Reported measurements

composition	superconducting temperature (experimental) [K]
B4HoIr4 (CeCo4B4 type (tP18))	2
Mo0.22U0.78 (γ-U)	2.03
YBa2Cu3O7 (film, zero resistance, MOCVD at 850 C in 3.6 Torr O2)	92
B4HoIr4 (B4CeCo4 type)	2
LiMo6Se8 (Chevrel phase)	3.94
MgCNi3 (Pm-3m, perovskite)	8
Be (film, highly disordered metastable film, condensed at liquid helium temperature, annealed between 30 and 60 K)	6.5
Au0.05Zr0.95 (P63/mmc, A3)	1.65
ErBa2Cu3O7 (Er-123, highest reported, nominal oxygen content)	92
Nb35Ta5Ti35Mo15Re10 (bcc)	3.4
C8K (stage 1; varies between samples)	0.134
La1.85Sr0.15CuO4	37.5
Hf0.98Rh0.02	1.17
Ba0.6K0.4BiO3	25
La2NiGe3 (P6/mmm, polycrystal, AlB2-derived hexagonal, approximate, resistive midpoint)	0.45
Nb3Sn (Pm-3n, A15, annealed at 1200 C)	18.5